Reported measurements

[experimental] MoOF4: melting point = 98 °C